Measured properties

UO2 (Fm-3m, uraninite, from unit cell) by measurement -> density 10.968 g/cm³